Laboratory data

compound	melting point (measured) [°C]
FeAl2O4 (hercynite, approximate)	1780
NbC (cubic)	3490
BaMnF4 (Cmc21)	755
UO2 (uraninite)	2878
P4O6	22.5
CaAl12O19 (incongruent)	1820
YC2	2415
PbMoO4	1050
Pb3(PO4)2 (approximate)	1014
InAs2S3Se (congruent)	370
TiS	1927
CdSe	1252
SbCl3	72.8
BiBr	287
Ca2CeF7	1355
MgF2 (rutile)	1263
Mo2C (β, congruent)	2522
Ru (cph)	2310
NiZn8 (incongruent)	490
PbWO4	1123
ZrCl4	435.5
HfS (approximate)	2150
NH4H2PO4 (tetragonal, decomposes above melting point)	180
SeOBr2	42
Na2CO3	854
Y6Fe23 (congruent)	1300
In2Se3	888
KNbO3 (incongruent)	1050
Rh	1960
NaPO3	625
BiF3 (cubic)	727
MoCl4	320